V₃Ge₂ is a metal ($E_g$ = 0 eV). Another example is vanadium triiodide, with a bandgap of approximately 0.7 eV.